Reported measurements

Experiment gives Co3O4 (A site, vs alpha-Fe, 57Co-doped source, emission sign convention (opposite to absorber), for Fe, 298 K) an isomer shift of -0.53 mm/s.
Experiments find that NpCl4 (237Np, against NpO2(UO2) source, for Np, 4.2 K) has an isomer shift of 2.2 mm/s.
Experiments find that Gd2FeNbO7 (powder, distorted pyrochlore, relative to alpha-Fe; inner doublet, one of three Fe sites, for Fe, 298 K) has an isomer shift of 0.39 mm/s.
Experiments find that SnCl2 (relative to grey Sn, for Sn) has an isomer shift of 2.14 mm/s.
Experiments find that KFe3(SO4)2(OH)6 (powder, jarosite, relative to alpha-Fe; K-rich natural mineral, Chino mine, for Fe, 77 K) has an isomer shift of 0.48 mm/s.
Experiment gives Cu5FeS4 (bornite, relative to stainless steel, for Fe) an isomer shift of 0.5 mm/s.
Experiments find that YBa2(Cu0.95Fe0.05)3O7 (powder, relative to Fe metal; doublet C; similar for all Fe and oxygen contents, oxygen content nominal, for Fe) has an isomer shift of 0.03 mm/s.
Experiment gives Fe20Si13O44(OH)11 (deerite, relative to Fe metal; site C, tetrahedral Fe2+, for Fe, 298 K) an isomer shift of 1.02 mm/s.